Laboratory data

## Mn0.6Zn0.1Fe2.1O4 (Fd-3m, spinel, along [100])
Measured results
saturation magnetostriction: -14 10⁻⁶

## Ni (relative to demagnetized state, along [111])
Measured results
saturation magnetostriction: -27 10⁻⁶

## FeCo (Pm-3m, CsCl type, ordered, approximate, along [111], 298 K)
Measured results
saturation magnetostriction: 40 10⁻⁶

## Co66.8Fe4.5Ni1.5Nb2.2Si10B15 (amorphous)
Measured results
saturation magnetostriction: 0 10⁻⁶